ZnLu₂S₄
Band gap: 3.7 eV

LiLu(MoO₄)₂
Band gap: 3.58 eV

B₂LuOs
Band gap: 0 eV

Ir₄Lu₅Si₁₀
Band gap: 0 eV